As measured, GaN (P63mc, wurtzite, acceptor, Ga site, first of three levels, for Zn) is found to have a defect level above the valence band of 0.34 eV.
GaAs (shallow acceptor, Ga site, for Mg) was studied experimentally, and its defect level above the valence band equals 0.028 eV.
As measured, Ge (acceptor, substitutional on Ge site, for B) is found to have a defect level above the valence band of 0.01 eV.
Si (donor 0/+, interstitial, for Fe) was studied experimentally, and its defect level above the valence band equals 0.39 eV.
As measured, GaAs (in degenerate Ge-doped n-type layers grown from gold-rich melt, for Au-Ge complex) is found to have a defect level above the valence band of 0.16 eV.
GaAs (F-43m, zincblende, acceptor, for Cu) was studied experimentally, and its defect level above the valence band equals 0.14 eV.
InSb (F-43m, zincblende, acceptor, for Zn) was studied experimentally, and its defect level above the valence band equals 0.008 eV.
As measured, Si (polycrystal, hole trap activation energy, p-type multicrystalline solar cell, for divacancy) is found to have a defect level above the valence band of 0.24 eV.
Si (donor, interstitial-substitutional pair, activation energy, for VZn pair (vanadium-zinc)) was studied experimentally, and its defect level above the valence band equals 0.29 eV.
Si (acceptor, (0/-), activation enthalpy, for NiH2 complex) was studied experimentally, and its defect level above the valence band equals 0.58 eV.
As measured, ZnSe (single donor (0/+), for Co) is found to have a defect level above the valence band of 0.3 eV.
CdTe (acceptor, singly negative complex of Cl on Te site with Cd vacancy, Cl-doped, for Cd vacancy-Cl donor complex (A-centre)) was studied experimentally, and its defect level above the valence band equals 0.12 eV.
C (film, diamond, acceptor, low doping up to about 1e16 cm-3, for B) was studied experimentally, and its defect level above the valence band equals 0.37 eV.
Si (acceptor, X-center, for Al-C pair) was studied experimentally, and its defect level above the valence band equals 0.056 eV.
As measured, GaAs (tentatively attributed to Ni, reported values scatter widely, for Ni) is found to have a defect level above the valence band of 0.35 eV.
As measured, Si (double donor, interstitial Ta, for Ta) is found to have a defect level above the valence band of 0.19 eV.
As measured, Si (hydrogenated Rh-doped sample, for RhH2 complex) is found to have a defect level above the valence band of 0.37 eV.
C (Fd-3m, diamond, substitutional acceptor, low B concentration, for B) was studied experimentally, and its defect level above the valence band equals 0.37 eV.
Si (donor 0/+, interstitial Fe paired with B, for Fe-B pair) was studied experimentally, and its defect level above the valence band equals 0.1 eV.
InAs (F-43m, zincblende, shallow acceptor, for Zn) was studied experimentally, and its defect level above the valence band equals 0.01 eV.
As measured, Si (acceptor, for Zn) is found to have a defect level above the valence band of 0.66 eV.
GaN (P63mc, wurtzite, acceptor, Ga site, first of two levels, for Hg) was studied experimentally, and its defect level above the valence band equals 0.41 eV.
GaN (P63mc, acceptor, one of several Zn levels, for Zn) was studied experimentally, and its defect level above the valence band equals 0.48 eV.
Si (for Be) was studied experimentally, and its defect level above the valence band equals 0.43 eV.